Measured properties

## CaWO4 (at 589 nm, scheelite, along c)
Lab-measured results
refractive index: 1.9